formula & method & density [g/cm³] \\
\hline
K2Pt4S6 (288 K) & experiment & 6.44 \\
LiIO3 (hexagonal) & experiment & 4.5 \\
Ce(CO3)(OH) (P-62c, hydroxylbastnäsite) & experiment & 4.79 \\
K2Cd(CN)4 (Fd-3m) & experiment & 1.85 \\